Another example is Zn3GaInS6, with a band gap of 3.26 eV.

The valence and conduction bands of Lu2S3 are separated by around 3.18 eV.